Reported measurements

By experiment, one obtains for CaH2 (Pnma, 298.15 K) a standard entropy of 41.4 J/(mol K).